Values from experiment

CoAsS (cobaltite) by measurement -> unit cell a = 5.583 Å, b = 5.589 Å, c = 5.581 Å
Co (Fm-3m, fcc (A1), 293 K) by measurement -> unit cell a = 3.559 Å
Mg0.25Mn1.75Ge0.125Sn0.875O4 (Fd-3m, spinel, mean Mn valence 2.13) by measurement -> unit cell a = 8.81 Å
Sc2CuRh5B2 (P4/mbm, 298 K) by measurement -> unit cell a = 9.267 Å, c = 3.029 Å
EuTa2O6 (orthorhombic) by measurement -> unit cell a = 12.351 Å, b = 12.418 Å, c = 3.854 Å
OsSb2 (loellingite) by measurement -> unit cell b = 6.687 Å
KAlSi2O6 (Ia-3d, cubic leucite, above 325 C) by measurement -> unit cell a = 13.4 Å
NbH0.1 (body-centred cubic) by measurement -> unit cell a = 3.327 Å